Reported measurements

## Gd3Fe28.4V0.6 (C2/m, powder)
Measured results
Curie temperature: 518 K

## Ni50Mn25Ga25 (Fm-3m, L2_1, approximate value)
Measured results
Curie temperature: 370 K